composition & method & bond length [Å] \\
\hline
YBa2Cu3O7 (orthorhombic, Ba-O(2) bond, for Ba-O) & experiment & 2.9792 \\